## SiO2 (amorphous, transparent quartz glass)
Measured results
density: 2200 kg/m³

## UO2(NO3)2(H2O)6 (286 K)
Measured results
density: 2810 kg/m³

## KH2PO4 (tetragonal -42m)
Measured results
density: 2340 kg/m³

## Dy2O3 (Ia-3, cubic, Mn2O3 type)
Measured results
density: 8300 kg/m³

## Cu
Measured results
density: 8910 kg/m³

## VF2 (tetragonal)
Measured results
density: 3960 kg/m³

## H2O (P63/mmc, ice Ih)
Measured results
density: 925 kg/m³

## TaSi2 (P6222, C40)
Measured results
density: 9140 kg/m³

## CrB (tetragonal)
Measured results
density: 6200 kg/m³

## Ge (300 K)
Measured results
density: 5330 kg/m³

## SiO2 (amorphous, silica glass, 400 K)
Measured results
density: 2190 kg/m³

## Sn
Measured results
density: 7370 kg/m³